- ZrC (before irradiation): resistivity (measured) 43 μΩ cm
- Al0.989Mg0.011 (polycrystal, 400 K): resistivity (measured) 4.4 μΩ cm
- Pt (99.9% pure, annealed, residual resistivity ratio 34, 500 K): resistivity (measured) 19 μΩ cm
- Cu0.4Zn0.6 (γ, approximate, read from composition curve, 298 K): resistivity (measured) 12 μΩ cm
- Dy: resistivity (measured) 105 μΩ cm
- Rh (printed as conductivity, 273 K): resistivity (measured) 4.5 μΩ cm
- Ni0.787Fe0.134V0.079 (composition converted from weight percent, balance Fe): resistivity (measured) 92 μΩ cm
- Zr (ideal, residual resistivity subtracted, 250 K): resistivity (measured) 35 μΩ cm